Measured properties

Na (273 K) was studied experimentally, and its heat capacity equals 27.04 J/(mol K).

AlPO4 (berlinite (α)) was studied experimentally, and its heat capacity equals 93.18 J/(mol K).

CaC2 (α, 298 K) was studied experimentally, and its heat capacity equals 62.34 J/(mol K).

As measured, Sb (trigonal, 300 K) is found to have a heat capacity of 25 J/(mol K).

As measured, WO3 (298.15 K) is found to have a heat capacity of 79.7 J/(mol K).

SiC (ceramic, porosity below 2%, 293 K) was studied experimentally, and its heat capacity equals 24 J/(mol K).

As measured, C (graphite, 298 K) is found to have a heat capacity of 8.643 J/(mol K).

As measured, Na2SO4(H2O)10 (298 K) is found to have a heat capacity of 587 J/(mol K).